Values from experiment

compound, source, unit cell
"HfO2 (P42/nmc, tetragonal, fluorite-type cell)", experimental, "a = 5.14 Å, c = 5.25 Å"
"Na2ZrSi3O9(H2O)2 (catapleiite, monoclinic B2/b, B2/b setting, c unique, gamma 147.46 deg)", experimental, "a = 23.917 Å, b = 20.148 Å, c = 7.432 Å"
"CaSi (CaSi type (Bc), Cmmc setting)", experimental, "a = 3.9 Å, b = 4.545 Å, c = 10.728 Å"
"U3O8 (α, orthorhombic)", experimental, "a = 6.71 Å, c = 4.15 Å"
YCoAl4 (orthorhombic), experimental, "a = 7.39 Å, b = 12.76 Å, c = 9.39 Å"
MgAl2O4 (cubic), experimental, a = 8.086 Å
"PuRh3C (Pm-3m, filled Cu3Au (perovskite) type)", experimental, a = 4.098 Å
Pb2(UO2)(CO3)3 (widenmannite), experimental, "a = 4.977 Å, b = 9.387 Å, c = 8.96 Å"
NaBH4 (cubic), experimental, a = 6.157 Å
"YFe10W2 (I4/mmm, ThMn12 type)", experimental, "a = 8.548 Å, c = 4.779 Å"
"V40Ti27.5Cr32.5 (Im-3m, bcc)", experimental, a = 3.041 Å
Fe3Al2(SiO4)3 (almandine), experimental, a = 11.52 Å
VN (fcc), experimental, a = 4.137 Å
Ca10(PO4)6CO3(H2O) (apatite), experimental, "a = 9.436 Å, c = 6.883 Å"
"CrSe (P63/mmc, NiAs type)", experimental, "a = 3.674 Å, c = 6.001 Å"
Mg9Na14(P2O7)8, experimental, "a = 10.882 Å, b = 9.734 Å, c = 6.372 Å"
"KSeH (Fm-3m, NaCl type, 453 K)", experimental, a = 6.92 Å
BeNH4PO4 (P-421c), experimental, "a = 12.8 Å, c = 9.65 Å"
Hg3S2I2 (orthorhombic), experimental, b = 18.703 Å
Hf3SnC2 (P63/mmc), experimental, "a = 3.32 Å, c = 19.61 Å"
"ZnAl2O4 (Fd-3m, spinel)", experimental, a = 8.062 Å
Ca(Co0.5Os0.5)O3 (orthorhombic perovskite), experimental, "a = 5.47 Å, b = 7.7 Å, c = 5.59 Å"
"TaS2 (P-3m1, powder, 1T)", experimental, "a = 3.369 Å, c = 5.894 Å"
"KH (Fm-3m, rock salt)", experimental, a = 5.711 Å